Measured properties

Q: What melting point has been measured for Ti4P3 (incongruent)?
A: 2060 °C.

Task: give the experimental result for InSb (F-43m, zincblende).
Answer: melting point 525 °C

Task: give the experimental result for RbHf2F9.
Answer: melting point 570 °C

Q: What melting point has been measured for TiBr4?
A: 38.4 °C.

Task: give the experimental result for LiCl (Fm-3m, NaCl type).
Answer: melting point 614 °C

Q: What melting point has been measured for PbSe (Fm-3m, rock-salt)?
A: 1080 °C.

Q: What melting point has been measured for Cr3C2?
A: 1820 °C.

Task: give the experimental result for MnTiO3.
Answer: melting point 1359 °C

Task: give the experimental result for K2TiO3.
Answer: melting point 806 °C

Task: give the experimental result for TiC (approximate, substoichiometric, at 16.5 wt% C).
Answer: melting point 3080 °C

Task: give the experimental result for NbI4 (orthorhombic).
Answer: melting point 503 °C

Task: give the experimental result for Mn3P2.
Answer: melting point 1095 °C